Values from experiment

composition	elastic constant C11 (experimental) [GPa]
V8C7	527
CaAl2Si2O8 (anorthite, 298 K)	124
PbMoO4	107.2
TiO2 (P42/mnm, rutile, 473 K)	262.3
Ge (Fd-3m, diamond)	129.2
CsI (300 K)	24.524
Al2O3	496.9
UPt3 (P63/mmc, hexagonal, 300 K)	309.3
NaCl (adiabatic)	46.8
CaMoO4 (I41/a, powellite, 298 K)	144
CaMgSi2O6 (diopside)	223
Lu (P63/mmc, hcp, 147.4 K)	88.96
LiIO3 (hexagonal, constant electric field, 298 K)	81.24
Cs (Im-3m, bcc, C' extrapolated to 4.2 K from 63-78 K data, 4.2 K)	2.6
Zr	155
V (cubic, 100 K)	231.32
KI (295.55 K)	27.3
Fe	231.4
Gd3Ga5O12 (garnet, 293 K)	285.7
InSb (F-43m, zincblende, extrapolated to 0 K from 4.2 K, at 10 MHz, 0 K)	69.18
YLiF4 (tetragonal, 298 K)	121
FeSiO3 (ferrosilite (orthorhombic pyroxene), 298 K)	198
SiO2 (α-quartz, isothermal, constant field, 298 K)	86.48
NaCl (Fm-3m, rock salt)	46.8
RbCl (Fm-3m, NaCl structure, adiabatic, 298 K)	36.34
AgMg (beta', 77 K)	87.2
PbZrO3 (Pm-3m, cubic perovskite, paraelectric phase, just above Tc, slightly clamped)	180
AgI (P63mc, wurtzite, 298 K)	29.3
Cd (hexagonal)	109
Cs (78 K)	2.49
Hf	181
RbCl	36.45